Values from experiment

| composition | thermal conductivity [W/(m K)], experimental |
|---|---|
| Ge0.94Mn0.06Te (polycrystal, 1.8e+21 carriers per cm³, rhombohedral, lattice part, 298 K) | 2.05 |
| Ag (673 K) | 399 |